Values from experiment

- Fe3Si (Fm-3m, BiF3 type): melting point (experimental) 1300 °C
- TmI3: melting point (experimental) 1021 °C
- Mg2Pb: melting point (experimental) 551 °C
- Mg2TiO4: melting point (experimental) 1732 °C
- CrCl3 (in sealed quartz tube): melting point (experimental) 1150 °C
- CsCdBr3: melting point (experimental) 421 °C
- NOF (solid): melting point (experimental) -134 °C
- RuTa (P4/mmm, L1_0): melting point (experimental) 2080 °C
- LiReO4(H2O)2: melting point (experimental) 87.5 °C
- Sr: melting point (experimental) 763 °C
- NaNbCl6: melting point (experimental) 430 °C
- Be3N2 (Ia-3, Tl2O3 type, approximate): melting point (experimental) 2200 °C
- PbFe12O19 (incongruent): melting point (experimental) 1315 °C
- Re: melting point (experimental) 3175 °C
- Pb5Sb4S11 (incongruent): melting point (experimental) 642 °C
- TaC (fcc): melting point (experimental) 3880 °C